compound & method & monoclinic angle β [°] \\
\hline
BaCe0.75Y0.25O2.875 (monoclinic I2/m, annealed in 4% H2 + N2) & experiment & 91.34 \\
Rb3B2P3O11(OH)2 (monoclinic) & experiment & 92.88 \\
ZrSe3 (Se3Zr type) & experiment & 97.6 \\
FePO4(H2O)2 (phosphosiderite, P21/n setting) & experiment & 90.6 \\
Cu(NH3)4(MnO4)2 & experiment & 96.18 \\
CsMnF4(H2O)2 (monoclinic, C2/c) & experiment & 121.77 \\
(NH4)2Cd(SO4)2(H2O)6 (Tutton salt) & experiment & 106.7 \\
BaY2F8 (powder) & experiment & 99.675 \\
Al4FeSi (τ6, monoclinic) & experiment & 91 \\
CaMg(UO2)(CO3)3(H2O)12 (swartzite) & experiment & 99.5 \\
PaBr5 (β) & experiment & 91.1 \\
CoZn13 (ξ, monoclinic) & experiment & 126.78 \\
FeAsS (arsenopyrite) & experiment & 111.93 \\
CsMnF4(H2O)2 (monoclinic, C2) & experiment & 131.46 \\
MoO3(H2O)2 (sidwillite) & experiment & 91.61 \\
Cs2PaF7 (K2PaF7 type) & experiment & 125.32 \\
(NH4)4HP3O10 & experiment & 109.5 \\
CaMnF5 (CaCrF5 type) & experiment & 116.23 \\
SbTe4Ga2Cl7 (monoclinic) & experiment & 94.24 \\
Tb3Fe26Cr3 (Nd3(Fe,Ti)29 type) & experiment & 96.85 \\
HYSiO4 (tombarthite) & experiment & 102.68 \\
AlF(OH)2 (zharchikhite) & experiment & 116.24 \\
K4Na12Si28Zn8O72(H2O)18 (powder, RUB-17 (RSN type)) & experiment & 91.8 \\
NbCl4 (monoclinic) & experiment & 134 \\
Cs7Ni4F15 & experiment & 92.74 \\
KAlSi3O8 (orthoclase) & experiment & 116.3 \\
CuZn(CO3)(OH)2 (rosasite, monoclinic cell, P2_1/m or P2_1) & experiment & 90.06 \\
V2O3 (monoclinic, insulating phase, below transition temperature, I2/a cell) & experiment & 96.75 \\
Tl0.3MoO3 (blue bronze) & experiment & 118.38 \\
ThF2(SO4)(H2O) & experiment & 96.755 \\
Dy2O3 (B-type (monoclinic)) & experiment & 100.2 \\
HKMg2B12O16(OH)10(H2O)4 (kaliborite) & experiment & 100.1 \\